When MgF2 (at 10000 nm, tetragonal, in the basal plane) is measured, the refractive index is 1.21.
Researchers measured GeO2 (film, plasma-deposited) and found that its refractive index is 1.582.
Researchers measured CaMg(CO3)2 (at 671 nm, dolomite, natural crystal, in the basal plane) and found that its refractive index is 1.6872.
Researchers measured Si (Fd-3m, at 1660 nm, diamond) and found that its refractive index is 3.47.